[experimental] USn3 (Pm-3m, AuCu3 type, approximate): Curie-Weiss temperature = -50 K